When Ca(OH)2 (surface enthalpy, area by nitrogen adsorption) is measured, the mean surface energy is 1.18 J/m².